When BaTiO3 (film, thin film) is measured, the ferroelectric Curie temperature is 115 °C.
When (Pb(In0.5Nb0.5)O3)0.23(Pb(Mg0.3333Nb0.6667)O3)0.47(PbTiO3)0.30 (Mn-doped) is measured, the ferroelectric Curie temperature is 179 °C.
When Bi0.47Na0.47Ba0.06TiO3 (ceramic, 001-textured 96%, Bi4Ti3O12 template) is measured, the ferroelectric Curie temperature is 260 °C.
Researchers measured Bi0.465Na0.465Ba0.07TiO3 (ceramic, 001-textured 92%, Bi0.5Na0.5TiO3 template) and found that its ferroelectric Curie temperature is 300 °C.
When (Na0.5K0.5)0.97La0.01Nb0.95Ta0.05O3 (ceramic, perovskite) is measured, the ferroelectric Curie temperature is 340 °C.
Researchers measured Na0.5K0.485Bi0.015Nb0.97Ti0.03O3 (ceramic) and found that its ferroelectric Curie temperature is 375 °C.
When PbTiO3 (cubic-tetragonal transition) is measured, the ferroelectric Curie temperature is 490 °C.
Researchers measured Ba0.99Ta0.01Ti0.995Zn0.005O3 (ceramic, perovskite, approximate, nominal composition) and found that its ferroelectric Curie temperature is 123 °C.
When K0.5Na0.5NbO3 (ceramic, perovskite, undoped, tetragonal-cubic transition) is measured, the ferroelectric Curie temperature is 400 °C.
Researchers measured Bi4Ti3O12 (first-order, to tetragonal paraelectric phase) and found that its ferroelectric Curie temperature is 675 °C.
Researchers measured K3.5Na22.6Ba73.9Nb173.9O521.7 (tungsten bronze) and found that its ferroelectric Curie temperature is 538 °C.
Researchers measured BaTiO3 (tetragonal-cubic transition) and found that its ferroelectric Curie temperature is 130 °C.
When Sr5LaTi3Nb7O30 (tungsten-bronze type, ferroelectricity marked uncertain) is measured, the ferroelectric Curie temperature is -7 °C.
Researchers measured CaBi2Ta2O9 (ceramic, bismuth layer-structured) and found that its ferroelectric Curie temperature is 940 °C.
Researchers measured NaVO3 (Cc, ferroelectric monoclinic) and found that its ferroelectric Curie temperature is 380 °C.
Researchers measured Sr0.6Ba0.4TiO3 (approximate) and found that its ferroelectric Curie temperature is -60 °C.
When KNbO3 (tetragonal to cubic transition, approximate) is measured, the ferroelectric Curie temperature is 435 °C.
Researchers measured Bi2PbNb2O9 (Cmc21, powder, Aurivillius n = 2, A2_1am, transition to Amam) and found that its ferroelectric Curie temperature is 575 °C.
When K0.5Na0.5NbO3 (tetragonal-cubic transition) is measured, the ferroelectric Curie temperature is 393 °C.
When BaTiO3 (perovskite, cubic-tetragonal transition, approximate) is measured, the ferroelectric Curie temperature is 120 °C.
When Bi0.675Pb0.325Fe0.675Ti0.325O3 (ceramic, perovskite, rhombohedral and tetragonal phases coexist) is measured, the ferroelectric Curie temperature is 600 °C.
Researchers measured Ba0.94Dy0.06Ti0.94Sc0.06O3 (ceramic, perovskite, relaxor, temperature of permittivity maximum, 200 nm grains) and found that its ferroelectric Curie temperature is 5 °C.
When Na0.375Bi0.375Sr0.25Ti0.975Nb0.025O3 (ceramic, perovskite, relaxor, permittivity peak at 10 kHz) is measured, the ferroelectric Curie temperature is 197.5 °C.
Researchers measured KNO3 and found that its ferroelectric Curie temperature is 120 °C.
Researchers measured Ba0.9Bi4.07Ti4O15 (ceramic, Ba-deficient, Bi-excess) and found that its ferroelectric Curie temperature is 440 °C.
When BaMg0.3102Ti0.6898O3 (ceramic, tetragonal perovskite, mixed oxide method, sintered at 1200 C) is measured, the ferroelectric Curie temperature is 120 °C.
When Bi4Ti3O12 (Aurivillius (bismuth layer structure), approximate) is measured, the ferroelectric Curie temperature is 650 °C.
Researchers measured Pb(Zn0.3333Nb0.6667)O3 (approximate, relaxor, temperature of permittivity maximum) and found that its ferroelectric Curie temperature is 140 °C.
When Gd2(MoO4)3 (β) is measured, the ferroelectric Curie temperature is 159 °C.
Researchers measured CaBi8Ti7O27 and found that its ferroelectric Curie temperature is 668 °C.
Researchers measured BaTiO3 (tetragonal to cubic transition) and found that its ferroelectric Curie temperature is 120 °C.
When BaTiO3 (ceramic) is measured, the ferroelectric Curie temperature is 125 °C.